Laboratory data

In the laboratory, KCl (above 670 K, for Ar) shows an activation energy of diffusion of 36.7 kJ/mol. According to lab measurements, Pt (for Au, 850 to 1265 K) has an activation energy of diffusion of 252 kJ/mol. According to lab measurements, Co (for Ni, 1465 to 1570 K) has an activation energy of diffusion of 252 kJ/mol. According to lab measurements, Nb0.15Ti0.85 (polycrystal, for Nb, 1123 to 1573 K) has an activation energy of diffusion of 164.5 kJ/mol. According to lab measurements, CaMgSi2O6 (diopside, for O) has an activation energy of diffusion of 457 kJ/mol. In the laboratory, Fe0.946Cr0.054 (polycrystal, for Fe, 1223 to 1473 K) shows an activation energy of diffusion of 276.4 kJ/mol. According to lab measurements, Ta (bcc, monovacancy term of two-exponential fit, for Ta) has an activation energy of diffusion of 392 kJ/mol. According to lab measurements, Fe (α, for H, 270 to 1040 K) has an activation energy of diffusion of 3.85 kJ/mol. In the laboratory, NaCl (Fm-3m, NaCl type, for Na) shows an activation energy of diffusion of 171.38 kJ/mol. According to lab measurements, CdS (for Ag, 570 to 770 K) has an activation energy of diffusion of 77.2 kJ/mol. According to lab measurements, Ca2Mg0.75Al0.5Si1.75O7 (powder, melilite, tracer, in CO2, spherical grain model, for O, 1072 to 1573 K) has an activation energy of diffusion of 133.5 kJ/mol. In the laboratory, Zr (for C, 1373 to 1873 K) shows an activation energy of diffusion of 143.2 kJ/mol. According to lab measurements, Au (for Co, 975 to 1221 K) has an activation energy of diffusion of 174.2 kJ/mol. In the laboratory, Au (Fm-3m, fcc, for H) shows an activation energy of diffusion of 23.6 kJ/mol. In the laboratory, Zr0.9815Sn0.0185 (for Zr, 1013 to 1100 K) shows an activation energy of diffusion of 314 kJ/mol. In the laboratory, Al0.9980Si0.0020 (polycrystal, for Zn, 673 to 837 K) shows an activation energy of diffusion of 119.8 kJ/mol. According to lab measurements, Mg (P63/mmc, hcp, for Mg, along a, 775 to 906 K) has an activation energy of diffusion of 138 kJ/mol. In the laboratory, Ni0.866Pd0.134 (chemical interdiffusion, for Ni, 900 to 1200 K) shows an activation energy of diffusion of 212.1 kJ/mol. According to lab measurements, Ni75.9Al24.1 (Pm-3m, L1_2, for Ga) has an activation energy of diffusion of 363 kJ/mol. According to lab measurements, Bi2Te3 (for Cu, in the basal plane, 298 to 723 K) has an activation energy of diffusion of 20.3 kJ/mol. In the laboratory, FeTiO3 (ilmenite, implanted 4He, for He, 1273 K) shows an activation energy of diffusion of 46.2 kJ/mol. In the laboratory, Ni (for Ni, 748 to 923 K) shows an activation energy of diffusion of 279.7 kJ/mol. According to lab measurements, Ti0.98Al0.02 (β, interdiffusion, for Al, 1256 to 1523 K) has an activation energy of diffusion of 91.7 kJ/mol. In the laboratory, Cd (for In, along c, 433 to 573 K) shows an activation energy of diffusion of 73.1 kJ/mol.